Hf0.6Zr0.4NiSn0.995Sb0.005 (polycrystal, half-Heusler, lattice part, spark plasma sintered, 298 K) by measurement -> thermal conductivity 3.09 W/(m K)
Mg2Sn (Fm-3m, antifluorite, 300 K) by measurement -> thermal conductivity 9.2 W/(m K)
Lu (in the basal plane, 150 K) by measurement -> thermal conductivity 15 W/(m K)
NaCl (cubic, 250 K) by measurement -> thermal conductivity 8 W/(m K)
NbB2 (P6/mmm, C32, hexagonal) by measurement -> thermal conductivity 17 W/(m K)
Al6Si2O13 (mullite, approximate, nearly constant up to 800 C) by measurement -> thermal conductivity 4 W/(m K)
Na0.2Ca0.8Al1.8Si2.2O8 (powder, bytownite, bulk mineral average, from water-saturated powder) by measurement -> thermal conductivity 1.55 W/(m K)
Zn (listed for metal coatings, 298 K) by measurement -> thermal conductivity 116 W/(m K)
Ba7.79Ga14.81Si31.40 (clathrate, lattice part, electronic part subtracted by Wiedemann-Franz, approximate, 298 K) by measurement -> thermal conductivity 1.1 W/(m K)
Ag0.899Pd0.101 by measurement -> thermal conductivity 145 W/(m K)
Ni (fcc, 573 K) by measurement -> thermal conductivity 63.6 W/(m K)
Sb2Te3 (bulk, approximate, along c) by measurement -> thermal conductivity 1 W/(m K)